Measured properties

Task: give the experimental result for Li2TiO3 (B).
Answer: heat of fusion 110.04 kJ/mol

Q: What heat of fusion has been measured for Cu?
A: 13.1 kJ/mol.

Task: give the experimental result for NaAlSi3O8 (albite).
Answer: heat of fusion 64.5 kJ/mol

Task: give the experimental result for WO3 (β).
Answer: heat of fusion 73.43 kJ/mol

Q: What heat of fusion has been measured for GaSb?
A: 61 kJ/mol.

Task: give the experimental result for N2H4 (solid).
Answer: heat of fusion 13 kJ/mol

Q: What heat of fusion has been measured for KBF4 (cubic)?
A: 18 kJ/mol.

Task: give the experimental result for TlF.
Answer: heat of fusion 13.81 kJ/mol